Laboratory data

[experimental] AgCl (fcc, 325 K): thermal conductivity = 1.1 W/(m K)
[experimental] Pu (polycrystal, 150 K): thermal conductivity = 3.6 W/(m K)
[experimental] GaN (film, MOVPE lateral overgrowth film, lowest dislocation density, in the basal plane, 80 K): thermal conductivity = 1000 W/(m K)
[experimental] RbCl (polycrystal, pressed at 8000 atm, 83 K): thermal conductivity = 2.9 W/(m K)
[experimental] Si3N4 (ceramic, β, tape-cast, grain-oriented, along casting direction): thermal conductivity = 155 W/(m K)
[experimental] Nb (298 K): thermal conductivity = 54 W/(m K)
[experimental] Al2O3 (sapphire, 173 K): thermal conductivity = 82 W/(m K)
[experimental] C (Fd-3m, film, diamond, polycrystalline, hot-filament CVD, 100 um thick): thermal conductivity = 650 W/(m K)
[experimental] CaLa2S4 (I-43d, 300 K): thermal conductivity = 1.7 W/(m K)
[experimental] InSe (R3m, γ, along c): thermal conductivity = 1.7 W/(m K)
[experimental] B (673 K): thermal conductivity = 10 W/(m K)
[experimental] CaF2 (Fm-3m, fluorite, 422 K): thermal conductivity = 4.2 W/(m K)